Experiments find that LiF (298 K) has a formation enthalpy of -615.3 kJ/mol.